Experiments find that Cu2S (for Se, 967 K) has a diffusion coefficient of 4.9e-10 cm²/s.